Q: What unit cell has been measured for Cd0.06Mn0.94S (Fm-3m, NaCl type, phase-boundary composition at 600 C)?
A: a = 5.24 Å.

Task: give the experimental result for NaAl3Si3O10(OH)2 (paragonite).
Answer: unit cell a = 5.13 Å, b = 8.89 Å, c = 19.32 Å

Q: What unit cell has been measured for Ca4GdO(BO3)3 (powder)?
A: a = 8.08 Å, b = 15.98 Å, c = 3.55 Å.

Q: What unit cell has been measured for Cs2O2 (orthorhombic)?
A: a = 4.32 Å, b = 7.52 Å, c = 6.43 Å.

Q: What unit cell has been measured for LaB6 (primitive cubic)?
A: a = 4.16 Å.

Task: give the experimental result for NbO (Pm-3m).
Answer: unit cell a = 4.21 Å

Task: give the experimental result for CdTm4S7 (monoclinic).
Answer: unit cell a = 12.64 Å, b = 3.76 Å, c = 11.39 Å

Task: give the experimental result for Cs2(AuBr2)(AuI4) (I4/mmm, powder, tetragonal distorted perovskite).
Answer: unit cell a = 8.16 Å, c = 11.8 Å

Q: What unit cell has been measured for Ge4Sb2Te7 (cubic, quenched metastable high-temperature phase)?
A: a = 5.99 Å.

Q: What unit cell has been measured for Ca3Fe3.5V1.5O12 (Ia-3d, garnet)?
A: a = 12.46 Å.

Q: What unit cell has been measured for Se (monoclinic, monoclinic form with beta near 91 deg)?
A: a = 9.05 Å, b = 9.07 Å, c = 11.61 Å.

Q: What unit cell has been measured for N2 (hexagonal)?
A: a = 4.04 Å.

Q: What unit cell has been measured for PNCa3 (orthorhombic anti-perovskite, 305 K)?
A: a = 6.71 Å, b = 6.66 Å, c = 9.45 Å.

Q: What unit cell has been measured for SrTiO3 (film, laser-ablated strained film on (100) MgO, annealed 1100 °C in oxygen)?
A: a = 3.9 Å, b = 3.9 Å, c = 3.91 Å.

Task: give the experimental result for RbH3(SeO3)2.
Answer: unit cell a = 17.91 Å, b = 6.24 Å, c = 5.9 Å

Q: What unit cell has been measured for CoTe (P63/mmc, B8)?
A: a = 3.88 Å, c = 5.37 Å.